Values from experiment

As measured, Bi1.7Pb0.3Sr2Ca2Cu3O10 (film, Bi-2223, onset, annealed 24 h at 860 C, nominal composition) is found to have a superconducting temperature of 122 K.
As measured, B2LuRu (B2LuRu type (oP16)) is found to have a superconducting temperature of 9.86 K.
As measured, Tl2Ba2Ca0.9Y0.1Cu1.88Co0.12O8 (ceramic, Tl-2212, nominal cations) is found to have a superconducting temperature of 77 K.
As measured, UBe13 (as cast) is found to have a superconducting temperature of 0.81 K.